Laboratory data

| compound | refractive index, experimental |
|---|---|
| LiInS2 (at 425 nm, along b) | 2.3472 |